## Na2SO3 (298 K)
Measured results
formation enthalpy: -1100 kJ/mol

## MgSiO3 (enstatite, 298 K)
Measured results
formation enthalpy: -1550 kJ/mol

## NaBH4 (298 K)
Measured results
formation enthalpy: -183 kJ/mol

## CdSeO3 (α, approximate, derived from dissolution enthalpy, 298 K)
Measured results
formation enthalpy: -584 kJ/mol

## PCl5 (relative to red phosphorus, 298 K)
Measured results
formation enthalpy: -400 kJ/mol

## Ba2Fe(CN)6(H2O)6 (monoclinic)
Measured results
formation enthalpy: -2350 kJ/mol

## VO (298 K)
Measured results
formation enthalpy: -427 kJ/mol

## V0.475O0.525 (298 K)
Measured results
formation enthalpy: -224 kJ/mol

## Cr5Si3 (298 K)
Measured results
formation enthalpy: -211 kJ/mol

## Cr23C6
Measured results
formation enthalpy: -365 kJ/mol

## Na2SO4 (thenardite, 298 K)
Measured results
formation enthalpy: -1390 kJ/mol

## BN (P63/mmc, hexagonal, B12 type, 298 K)
Measured results
formation enthalpy: -254 kJ/mol

## InAs (cubic)
Measured results
formation enthalpy: -58 kJ/mol

## Co(NH3)5ClI2
Measured results
formation enthalpy: -856 kJ/mol

## NpCl3 (298 K)
Measured results
formation enthalpy: -897 kJ/mol

## SiO2 (quartz, 298 K)
Measured results
formation enthalpy: -909 kJ/mol

## CsH (298 K)
Measured results
formation enthalpy: -54 kJ/mol

## Fe2(MoO4)3
Measured results
formation enthalpy: -2940 kJ/mol

## Cs2S (298 K)
Measured results
formation enthalpy: -360 kJ/mol

## Al2SiO5 (Pnnm, andalusite, 298.15 K)
Measured results
formation enthalpy: -2590 kJ/mol

## NaO2
Measured results
formation enthalpy: -270 kJ/mol

## SnO2
Measured results
formation enthalpy: -580 kJ/mol

## Pt0.1Ni0.9 (solid solution, from solid Pt and Ni, 298 K)
Measured results
formation enthalpy: -2.7 kJ/mol

## ZrC (Fm-3m, rock-salt, 298 K)
Measured results
formation enthalpy: -184 kJ/mol